URu2Si2 (coincides with hidden-order transition) by measurement -> Néel temperature 17.5 K
HoCrO3 (Cr sublattice order, canted with weak ferromagnetism) by measurement -> Néel temperature 140 K
CsO2 by measurement -> Néel temperature 9.6 K
Ca2RuO4 (K2NiF4 type) by measurement -> Néel temperature 110 K